The valence and conduction bands of SiP2 are separated by 2.0 eV. LaPdSi3 has a band gap of 0 eV. It is a metal. Sc5Si3 is a metal ($E_g$ = 0 eV). The valence and conduction bands of Al4SiO8 are separated by around 7.7 eV. Si2Sb2Te5 has a 0.62 eV band gap. With a band gap of 2.1 eV, ZnSiP2 is a semiconductor.